Reported measurements

Task: give the experimental result for Na4P2O7(H2O)10 (monoclinic).
Answer: density 1.82 g/cm³

Q: What density has been measured for Fe (specific gravity of solid metal)?
A: 7.9 g/cm³.

Q: What density has been measured for K (Im-3m, bcc, given as specific gravity, 273 K)?
A: 0.859 g/cm³.

Q: What density has been measured for LaCl3 (hexagonal)?
A: 3.818 g/cm³.

Task: give the experimental result for Fe (α bcc).
Answer: density 7.9 g/cm³

Task: give the experimental result for Ba0.99Eu0.01Al3Si4N9 (monoclinic, calculated from lattice parameters).
Answer: density 3.808 g/cm³

Task: give the experimental result for CaCe(CO3)2F (C2/c, synchysite-(Ce), measured specific gravity, natural mineral).
Answer: density 3.9 g/cm³

Q: What density has been measured for H2O (hexagonal ice)?
A: 0.9 g/cm³.

Q: What density has been measured for K3Na(UO2)(CO3)3(H2O) (P-62c, grimselite, from X-ray cell)?
A: 3.27 g/cm³.

Q: What density has been measured for Cr2O3 (hexagonal, theoretical density)?
A: 5.21 g/cm³.

Q: What density has been measured for CaCO3 (R-3c, calcite, typical value for natural mineral)?
A: 2.71 g/cm³.

Q: What density has been measured for Tb (298 K)?
A: 8.19 g/cm³.

Task: give the experimental result for Cs2Zn3S4 (Ibam, Cs2Mn3S4 type, directly measured density).
Answer: density 4.22 g/cm³

Task: give the experimental result for Ca3V2Si3O12 (goldmanite, X-ray density, synthetic end member).
Answer: density 3.765 g/cm³

Q: What density has been measured for V (bcc, 293 K)?
A: 6.12 g/cm³.

Task: give the experimental result for NH4Br (solid, cubic, 298 K).
Answer: density 2.429 g/cm³

Q: What density has been measured for CdSiP2 (I-42d, chalcopyrite)?
A: 3.97 g/cm³.

Task: give the experimental result for U (P42/mnm, β, 993 K).
Answer: density 18.13 g/cm³

Q: What density has been measured for UO3 (γ)?
A: 8 g/cm³.

Q: What density has been measured for USi3 (ι, cubic)?
A: 8.15 g/cm³.

Q: What density has been measured for K2SiF6 (cubic)?
A: 2.66 g/cm³.

Q: What density has been measured for Fe1.02Mn0.92Mg0.04SiO4 (Pnma, olivine)?
A: 4.248 g/cm³.

Q: What density has been measured for BaH2?
A: 4.16 g/cm³.

Q: What density has been measured for Na16Mn25Al8(PO4)30 (manitobaite, monoclinic)?
A: 3.621 g/cm³.